Laboratory data

formula, source, saturation moment per atom [μB]
"UNi2 (P63/mmc, MgZn2 type)", measured, 0.02